- CoNb2O6 (Pbcn): magnetic order (experimental) antiferromagnetic
- LaFeO3 (orthorhombic perovskite, canted, weak ferromagnetism): magnetic order (experimental) antiferromagnetic
- CaCo2P2: magnetic order (experimental) antiferromagnetic
- ErFeAl (P63/mmc, MgZn2 type): magnetic order (experimental) ferromagnetic
- CeRu2Al10 (Cmcm, YbFe2Al10 type): magnetic order (experimental) antiferromagnetic
- EuMnO3 (Pnma, orthorhombic): magnetic order (experimental) antiferromagnetic
- MnCoGe (Pnma, TiNiSi type, collinear): magnetic order (experimental) ferromagnetic
- CeC2 (powder, CaC2 type): magnetic order (experimental) antiferromagnetic
- Ba2MnWO6 (Fm-3m, double perovskite): magnetic order (experimental) antiferromagnetic
- Bi0.9Pb0.1Fe0.9Ti0.1O3 (R3c, rhombohedral perovskite, G-type): magnetic order (experimental) antiferromagnetic
- MnTe (hexagonal layer magnetic ion lattice): magnetic order (experimental) antiferromagnetic
- CoO (tetragonally distorted NaCl type): magnetic order (experimental) antiferromagnetic
- Gd2ClC: magnetic order (experimental) antiferromagnetic
- HgCr2Se4 (spinel): magnetic order (experimental) ferromagnetic
- NiFeSb (F-43m, C1_b half-Heusler): magnetic order (experimental) ferromagnetic
- V3S4: magnetic order (experimental) antiferromagnetic
- Fe3Si4O10(OH)2 (minnesotaite): magnetic order (experimental) antiferromagnetic
- FeRh (becomes ferromagnetic above 333 K): magnetic order (experimental) antiferromagnetic
- In0.98Mn0.02Sb (p-type): magnetic order (experimental) ferromagnetic
- BaFe12O19 (hexagonal ferrite): magnetic order (experimental) ferrimagnetic
- FeCl2 (CdCl2 type): magnetic order (experimental) antiferromagnetic
- Sr2CuO2Cl2 (tetragonal): magnetic order (experimental) antiferromagnetic
- Ca3Mn2Ge3O12 (garnet): magnetic order (experimental) antiferromagnetic
- BaFeO2.925 (12H layered hexagonal): magnetic order (experimental) antiferromagnetic